Mo3Ru is a metal, with no gap. Mo6S3Br6 is a semiconductor whose gap is about 1.64 eV.